Laboratory data

Experiment gives FeNiP (approximate) a Curie temperature of 60 K. Experiment gives Gd5Ge2Si1.2Sn0.8 a Curie temperature of 172.7 K. Experiment gives Fe4N (cubic) a Curie temperature of 769 K. Experiments find that Dy (to basal plane ferromagnet) has a Curie temperature of 87 K. Experiments find that Ag2NiCrF7 (weberite type) has a Curie temperature of 10 K. Experiment gives Cu(NH4)2Br4(H2O)2 a Curie temperature of 1.773 K. Experiments find that GdFe4As12 (Im-3, polycrystal, filled skutterudite, ferromagnetic-like transition, possibly ferrimagnetic or canted) has a Curie temperature of 56 K. Experiments find that Cu2MnIn (Heusler) has a Curie temperature of 506 K. Experiments find that MnAs0.9Sb0.1 has a Curie temperature of 280 K. Experiment gives CoPt a Curie temperature of 813 K. Experiment gives Ni2MnGa0.84Al0.16 (Fm-3m, L2_1, annealed at 673 K, approximate value) a Curie temperature of 380 K. Experiment gives Y2Co17 (P63/mmc, hexagonal Th2Ni17 type) a Curie temperature of 1198 K. Experiment gives CoFe2O4 (spinel) a Curie temperature of 793 K. Experiments find that Fe5PB2 has a Curie temperature of 628 K. Experiment gives U(Ni0.1Cu0.9)2Ge2 (I4/mmm, ThCr2Si2 type) a Curie temperature of 115 K. Experiments find that PbFe0.5Mn0.25W0.25O3 (perovskite, ferro-, ferri- or weakly ferromagnetic) has a Curie temperature of 143 K. Experiment gives Co2ZrAl a Curie temperature of 180 K. Experiments find that La0.75Pr0.25Co2P2 (ferromagnetic ordering of Co moments; ferrimagnetic at lower temperature) has a Curie temperature of 167 K. Experiment gives Pr2Co14Cr3 a Curie temperature of 514 K. Experiment gives ErRh4B4 (P42/nmc, CeCo4B4 type, below superconducting transition) a Curie temperature of 0.93 K. Experiments find that EuGdCuTe3 (ferrimagnet) has a Curie temperature of 7.9 K. Experiment gives FeRhCo0.0833 a Curie temperature of 480 K. Experiment gives Mn0.33NbSe2 a Curie temperature of 22 K. Experiment gives U2N2Bi a Curie temperature of 154 K. Experiments find that Mn0.347Zn0.730Fe1.923O4 (powder, franklinite (spinel), natural sample annealed in vacuum at 600 C for 12 h) has a Curie temperature of 233 K. Experiment gives Fe3O4 (magnetite) a Curie temperature of 856 K. Experiments find that PuP has a Curie temperature of 126 K. Experiments find that Gd3Fe2.5Al2.5O12 has a Curie temperature of 175 K. Experiments find that NiFe2O4 (Fd-3m, spinel, inverse spinel) has a Curie temperature of 858 K. Experiments find that La(Fe0.88Si0.12)13H1.5 has a Curie temperature of 323 K. Experiments find that Y2Co17 (P63/mmc, Th2Ni17 type) has a Curie temperature of 1186 K. Experiment gives MnGeN2 (Pna21, weak ferromagnet) a Curie temperature of 448 K.